Reported measurements

## TiO2 (P42/mnm, ceramic, rutile, microwave, approximate)
Measured results
static permittivity: 85

## BaTiO3 (clamped, constant strain, along c)
Measured results
static permittivity: 109

## Pb0.92La0.08(Zr0.8Ti0.2)0.98O3 (ceramic, fired at 1370 C, after 4 kV/mm DC treatment, 298 K)
Measured results
static permittivity: 2338

## Nd2O3 (film, ALD film)
Measured results
static permittivity: 10.4

## SrSO4 (celestite, at 1 MHz)
Measured results
static permittivity: 11.5

## Pb(Mg0.2167Nb0.4333Ti0.35)O3 (33 component, morphotropic phase boundary composition, 298 K)
Measured results
static permittivity: 3000

## Mg2Al4Si5O18 (ceramic, cordierite)
Measured results
static permittivity: 6

## Ba3ZnNb1.5Sb0.5O9 (ceramic, at 5.3 GHz)
Measured results
static permittivity: 30.9

## Ba4Nd6.5333Bi2.8Ti18O54 (ceramic, microwave)
Measured results
static permittivity: 103.3

## SnSe (orthorhombic distorted rock salt, 300 K)
Measured results
static permittivity: 48

## RbHSO4 (orthorhombic, along a)
Measured results
static permittivity: 7

## PbO (at 2 MHz, 298 K)
Measured results
static permittivity: 25.9

## Nd2O3 (298 K)
Measured results
static permittivity: 16

## TiO2 (tetragonal, at 10 kHz, along c, 298 K)
Measured results
static permittivity: 165

## Bi12SiO20 (dc)
Measured results
static permittivity: 56

## TiO2 (P42/mnm, rutile, at high radio frequency, approximate, beyond range of comparison liquids, along c)
Measured results
static permittivity: 174

## SiO (amorphous, film, approximate value)
Measured results
static permittivity: 6

## BaTiO3 (ceramic, type B commercial ceramic, approximate)
Measured results
static permittivity: 1700

## Pb(Mg0.24Nb0.48Ti0.28)O3 (perovskite, eps11 = eps22, constant stress, [001]-poled polydomain, perpendicular to poling, in the basal plane, 298 K)
Measured results
static permittivity: 1672

## Mg0.4Al2.4O4 (ceramic, spinel, microwave frequency)
Measured results
static permittivity: 7.5

## BiFeO3 (approximate, intrinsic, at GHz, 298 K)
Measured results
static permittivity: 30

## Al2O3 (R-3c, ceramic, corundum, at 1 kHz, 99.9% pure, 15-45 um grains, 298 K)
Measured results
static permittivity: 10.1

## BeO (ceramic, at 1 MHz, commercial dense beryllia ceramic, 298 K)
Measured results
static permittivity: 6.4

## Sr0.8Ca0.2TiO3 (ceramic, at 1.6 GHz)
Measured results
static permittivity: 255